[experimental] Fe (Im-3m, α, bcc): saturation moment per atom = 2.216 μB
[experimental] Sr2FeMoO6 (film, pulsed laser deposited at 850 C, some antisite disorder possible): saturation moment per atom = 0.3 μB
[experimental] Fe82Si5B13 (amorphous, per Fe atom, extrapolated to 0 K from 77 and 293 K, 0 K): saturation moment per atom = 1.77 μB
[experimental] Th2Co17 (R-3m, Th2Zn17 type, 0 K): saturation moment per atom = 1.27 μB
[experimental] La0.85Ba0.15Fe0.20Mn0.80O3 (perovskite, maximum field 2 T, 10 K): saturation moment per atom = 0.422 μB
[experimental] Fe0.6Ni0.4: saturation moment per atom = 1.82 μB
[experimental] Ni (crystalline): saturation moment per atom = 0.6 μB
[experimental] Pr2Fe14B (4.2 K): saturation moment per atom = 2.18 μB
[experimental] Mn1.15Fe1.85O4.0176 (ceramic, extrapolated to 0 K from 77-293 K, 0 K): saturation moment per atom = 0.591 μB
[experimental] Mg1.0667Fe1.9V0.0333O4 (Fd-3m, ceramic, spinel, quenched from 900 C, 0 K): saturation moment per atom = 0.283 μB
[experimental] Sr2IrO4 (weak ferromagnetic net moment from canted spins): saturation moment per atom = 0.02 μB
[experimental] Zn0.95Co0.05O (film): saturation moment per atom = 0.045 μB
[experimental] GdCo2B2: saturation moment per atom = 1.4 μB
[experimental] CoS2: saturation moment per atom = 0.28 μB
[experimental] Ni0.85Mn0.15 (at elevated temperature, not extrapolated to 0 K, 298 K): saturation moment per atom = 0.44 μB
[experimental] Fe0.102Ni0.898: saturation moment per atom = 0.8403 μB
[experimental] Mg1.5FeSn0.5O4 (Fd-3m, spinel, slowly cooled): saturation moment per atom = 0.0757 μB
[experimental] NdCo12B6 (R-3m, SrNi12B6 type, 77 K): saturation moment per atom = 0.316 μB
[experimental] Sm2Fe17H2 (R-3m, polycrystal, Th2Zn17 type, at 20 C, not low temperature, 293 K): saturation moment per atom = 1.492 μB
[experimental] LaBaMn2O6 (A-site ordered perovskite, tetragonal, in 5 T field): saturation moment per atom = 0.6 μB
[experimental] Fe2TiAl (4.2 K): saturation moment per atom = 0.0275 μB
[experimental] Co (saturation, extrapolated to 0 K): saturation moment per atom = 1.726 μB
[experimental] CeFe10SiC0.5 (spontaneous magnetization, 4.2 K): saturation moment per atom = 1.06 μB
[experimental] Mn4N0.75C0.25 (fcc): saturation moment per atom = 0.176 μB